- Ti (alpha, hexagonal, commercially pure, 293 to 473 K): linear thermal expansion coefficient (experimental) 9 10⁻⁶/K
- Pt (annealed, 298 K): linear thermal expansion coefficient (experimental) 9.1 10⁻⁶/K
- VOBr (FeOCl type, along c, 78 to 300 K): linear thermal expansion coefficient (experimental) 5 10⁻⁶/K
- SiC (ceramic, sintered SSiC, 293 to 1273 K): linear thermal expansion coefficient (experimental) 4.1 10⁻⁶/K
- CaCO3 (R-3c, calcite, average coefficient, in the basal plane): linear thermal expansion coefficient (experimental) -3.7 10⁻⁶/K
- TiO2 (ceramic, sintered, density 4.0 g/cm3, 298 to 1273 K): linear thermal expansion coefficient (experimental) 9 10⁻⁶/K
- SiO2 (quartz, in the basal plane): linear thermal expansion coefficient (experimental) 13.2 10⁻⁶/K
- Ba0.5Sr0.5Co0.8Fe0.2O3 (perovskite, mean value, oxygen-deficient, 323 to 1173 K): linear thermal expansion coefficient (experimental) 19.7 10⁻⁶/K